Experiments find that ZrCl3 (P63/mcm, β) has a unit cell of a = 6.384 Å, c = 6.134 Å.

Experiments find that Cu2CoGeTe4 (orthorhombic) has a unit cell of a = 5.966 Å, b = 5.922 Å, c = 5.934 Å.

Experiment gives B (tetragonal, tP50) a unit cell of a = 8.74 Å, c = 5.1 Å.

Experiments find that Si (Fd-3m, diamond cubic, at 1 atm, 298 K) has a unit cell of a = 5.431 Å.